Experimental results

ErBa2Cu3O6.9 (ceramic, 123, corrected for porosity, at 10 MHz, 80 K) was studied experimentally, and its transverse speed of sound equals 2.71 km/s.

As measured, Mg1.8Fe0.2SiO4 (olivine, isotropic average, from elastic constants, 300 K) is found to have a transverse speed of sound of 4.83 km/s.

AgBr (along [111], 293 K) was studied experimentally, and its transverse speed of sound equals 1.25 km/s.

As measured, CaF2 (Fm-3m, fluorite, Hill average of single-crystal constants, 298 K) is found to have a transverse speed of sound of 3.664 km/s.

Mg0.88Fe0.12SiO3 (orthopyroxene) was studied experimentally, and its transverse speed of sound equals 4.7 km/s.

LiF (Fm-3m, rock salt, adiabatic, Hill average from single-crystal constants, 295 K) was studied experimentally, and its transverse speed of sound equals 4.301 km/s.

As measured, KNa3Al4Si4O16 (nepheline, hexagonal, Hill average of single-crystal stiffnesses, 298 K) is found to have a transverse speed of sound of 3.594 km/s.

YBa2Cu3O7 (ceramic, orthorhombic, sinter-forged, textured, 98% dense, polarised in ab plane, 8.5 MHz, along c) was studied experimentally, and its transverse speed of sound equals 2.7 km/s.